Values from experiment

By experiment, one obtains for AlSb (300 K) a band gap of 1.55 eV.

By experiment, one obtains for Sr3Ge2O4Se3 (trigonal) a band gap of 2.96 eV.

Measurements on In2S3 (β, thermal gap) yield a band gap of 2.3 eV.

Measurements on TaS3 (monoclinic, Peierls (CDW) gap 2Δ, below the Peierls transition, resistivity) yield a band gap of 0.16 eV.

By experiment, one obtains for NbO2 a band gap of 0.88 eV.

By experiment, one obtains for ZnSiP2 (pseudodirect, possibly indirect, 298 K) a band gap of 2.07 eV.

By experiment, one obtains for GaAs (direct, E(0) from fit to temperature dependence, spectral ellipsometry, 0 K) a band gap of 1.52 eV.

Measurements on In2Te3 (sphalerite) yield a band gap of 1.04 eV.

By experiment, one obtains for CsInTe2 a band gap of 2.16 eV.

By experiment, one obtains for AlSb (F-43m, zincblende, 0 K) a band gap of 1.68 eV.

Measurements on NiO (Fm-3m, rock salt) yield a band gap of 3.7 eV.

By experiment, one obtains for TiO2 (P42/mnm, rutile, synthetic rutile) a band gap of 3.0 eV.

Measurements on TiS2 (approximate, degenerate semiconductor) yield a band gap of 0.2 eV.

Measurements on MnPS3 (C2/m, monoclinic) yield a band gap of 3.0 eV.

Measurements on Ag2S (300 K) yield a band gap of 1.0 eV.

By experiment, one obtains for ZnSb (Pbca, orthorhombic, indirect) a band gap of 0.5 eV.